{"formula": "Co0.6Mn0.4 (interdiffusion, for Co-Mn, 1133 to 1423 K)", "source": "measured", "diffusion prefactor D0 [cm²/s]": 0.63}